| Crystal | $E_g$ (eV) |
|---|---|
| Cr₃Ge | 0 |
| Li₂SrGeS₄ | 3.75 |